Researchers measured Ag (800 K) and found that its density is 10.173 g/cm³.
When Po (α, given as specific gravity, 293 K) is measured, the density is 9.3 g/cm³.
When Zr2PbC (P63/mmc, M2AX (211 MAX phase), theoretical density from lattice parameters) is measured, the density is 9.2 g/cm³.
When C (P63/mmc, graphite, calculated from lattice constants) is measured, the density is 2.27 g/cm³.
Researchers measured CdSe (P63mc, wurtzite) and found that its density is 5.684 g/cm³.
Researchers measured K2PtCl4 (tetragonal) and found that its density is 3.382 g/cm³.
When Se (amorphous, vitreous) is measured, the density is 4.28 g/cm³.
When Nd2S3 (orthorhombic) is measured, the density is 5.52 g/cm³.
Researchers measured C (Fd-3m, diamond, from specific gravity) and found that its density is 3.51 g/cm³.
When FeS2 (Pnnm, marcasite, measured specific gravity) is measured, the density is 4.89 g/cm³.
Researchers measured B2O3 (amorphous) and found that its density is 1.83 g/cm³.
Researchers measured Ca2Al2SiO6(OH)2 (I-43m, powder, bicchulite, calculated from cell, synthetic) and found that its density is 2.813 g/cm³.